Laboratory data

Measurements on Sn (gray, specific gravity relative to water, 293 K) yield a density of 5.8 g/cm³.
By experiment, one obtains for KAlSi3O8 (sanidine) a density of 2.6 g/cm³.